Measured properties

[experimental] TiO2: electron affinity = 4 eV
[experimental] ZnO (approximate): electron affinity = 4.7 eV
[experimental] MoS2 (value used for few-layer film): electron affinity = 4 eV
[experimental] Na2KSb (film, p-type, without Cs treatment): electron affinity = 1 eV
[experimental] Ge ((111) face): electron affinity = 4.1 eV
[experimental] BaS (cubic, 800 K): electron affinity = 0.84 eV
[experimental] C (Fd-3m, diamond, type IIb): electron affinity = 0.9 eV
[experimental] InN (P63mc, wurtzite): electron affinity = 5.8 eV
[experimental] C (Fd-3m, diamond, clean surface): electron affinity = 0.6 eV
[experimental] Na2KSb (p-type): electron affinity = 1 eV
[experimental] AlSb: electron affinity = 3.6 eV
[experimental] Zn3P2: electron affinity = 3.6 eV
[experimental] Ne (solid, near triple point): electron affinity = -1.3 eV
[experimental] ZnO ((000-1) face, cleaved and annealed to 800 K): electron affinity = 4.2 eV
[experimental] CdF2 (Fm-3m, fluorite): electron affinity = 4 eV
[experimental] ZnO (hexagonal): electron affinity = 4.2 eV
[experimental] GaN ((0001) face, p-type, some C and O residue, 298 K): electron affinity = 4 eV
[experimental] Ge (Fd-3m, diamond, 300 K): electron affinity = 4 eV
[experimental] Cs2Te: electron affinity = 0.5 eV
[experimental] Cs2O (n-type): electron affinity = 0.6 eV
[experimental] CdTe (300 K): electron affinity = 4.5 eV
[experimental] GaP (F-43m, zincblende, 298 K): electron affinity = 3.8 eV
[experimental] Mn2V2O7 (film, n-type, undoped): electron affinity = 3.9 eV
[experimental] GaP (F-43m, zinc blende): electron affinity = 4 eV